The energy gap is 0 eV for ZrNb6 and 0 eV for OsNb3.